According to lab measurements, ZnSe (300 K) has a band gap of 2.67 eV. In the laboratory, CuGaSe2 (I-42d, direct, A transition, wavelength derivative spectroscopy, 77 K) shows a band gap of 1.73 eV. In the laboratory, Tl2O3 (avicennite) shows a band gap of 1.6 eV. In the laboratory, Li2CdGeSe4 (orthorhombic) shows a band gap of 2.5 eV.